Experimental results

TiB2 (hot hardness, 573 K) | experimental | not stated hardness 18 GPa
TiB2 (hot hardness, 296 K) | experimental | not stated hardness 28 GPa
HfB2 (hot hardness, 1173 K) | experimental | not stated hardness 6 GPa